Values from experiment

Experiment gives AgGaS2 (at 632.8 nm, in the basal plane) a refractive index of 2.5476.

Experiments find that CaSiO3 (at 589 nm, wollastonite, greatest principal value) has a refractive index of 1.642.